formula, source, ferroelectric Curie temperature [°C]
"BaTiO3 (ceramic, tetragonal)", experimental, 120
BaTiO3 (tetragonal), experimental, 130